Laboratory data

composition & method & formation enthalpy [kcal/mol] \\
\hline
KH2AsO4 (298 K) & experiment & -271 \\
LiH (third-law value, 298 K) & experiment & -22 \\
Ba3(AsO4)2 (298 K) & experiment & -819 \\
K3AlF6 (298 K) & experiment & -795 \\